Reported measurements

Measurements on Mg (hcp) yield a thermal conductivity of 159.1 W/(m K).
Measurements on SiO2 (α-quartz, along a, 500 K) yield a thermal conductivity of 3.9 W/(m K).
Measurements on Ni (623 K) yield a thermal conductivity of 57.8 W/(m K).
Measurements on CaO (ceramic, dense, fine-grained, typical value, 773 K) yield a thermal conductivity of 8.7 W/(m K).
Measurements on Al2O3 (α (sapphire), along c) yield a thermal conductivity of 35 W/(m K).
By experiment, one obtains for Al6Si2O13 (ceramic, mullite, 3-10% porosity, 373 K) a thermal conductivity of 5.4 W/(m K).
Measurements on BeO (ceramic, 99.5% BeO, 2.9 g/cm3, 298 K) yield a thermal conductivity of 255 W/(m K).
By experiment, one obtains for Rh (80 K) a thermal conductivity of 240 W/(m K).
Measurements on Re (100 K) yield a thermal conductivity of 59 W/(m K).
Measurements on SiO2 (quartz, along c, 422 K) yield a thermal conductivity of 7.27 W/(m K).
By experiment, one obtains for Co (373 K) a thermal conductivity of 89.03 W/(m K).
By experiment, one obtains for CaCO3 (ceramic, calcite, 373 K) a thermal conductivity of 3.9 W/(m K).
By experiment, one obtains for Cu (Fm-3m, fcc) a thermal conductivity of 400 W/(m K).
By experiment, one obtains for PbTe (p-type, 0.1 at.% Na, 473 K) a thermal conductivity of 1.51 W/(m K).
By experiment, one obtains for Pt (face centered cubic) a thermal conductivity of 73 W/(m K).
Measurements on Er2Zr2O7 (ceramic, fluorite, corrected to full density, 873 K) yield a thermal conductivity of 1.38 W/(m K).
Measurements on W (body-centered cubic, 273 K) yield a thermal conductivity of 166 W/(m K).
Measurements on Gd3Ga5O12 (garnet, undoped) yield a thermal conductivity of 7.5 W/(m K).
Measurements on Nb4AlC3 (413 MAX phase, 298 K) yield a thermal conductivity of 13.5 W/(m K).
By experiment, one obtains for KAlSi3O8 (polycrystal, microcline, 298 K) a thermal conductivity of 2.49 W/(m K).
By experiment, one obtains for C (amorphous, 500 K) a thermal conductivity of 1.9 W/(m K).
Measurements on WS2 (monolayer, CVD-grown monolayer) yield a thermal conductivity of 32 W/(m K).
By experiment, one obtains for Fe (99.99%, annealed, 100 K) a thermal conductivity of 140 W/(m K).
Measurements on Re yield a thermal conductivity of 46.5 W/(m K).
By experiment, one obtains for Ni (pure, 273 K) a thermal conductivity of 93 W/(m K).
Measurements on CsBr (373 K) yield a thermal conductivity of 0.77 W/(m K).
Measurements on Al2O3 (ceramic, sample density 3.8 g/cm3, approximate, 1573 K) yield a thermal conductivity of 6 W/(m K).
Measurements on Dy (298 K) yield a thermal conductivity of 9.62 W/(m K).
Measurements on SiC (ceramic, hot-pressed, 1 wt% BeO additive, 2% porosity, 573 K) yield a thermal conductivity of 120 W/(m K).
By experiment, one obtains for IrSb3 (Im-3, polycrystal, skutterudite, hot-pressed, 298 K) a thermal conductivity of 20 W/(m K).
By experiment, one obtains for Rh (100 K) a thermal conductivity of 186 W/(m K).
Measurements on KAl2(AlSi3O10)(OH)2 (muscovite, parallel to the lamellae, in the basal plane) yield a thermal conductivity of 5.1 W/(m K).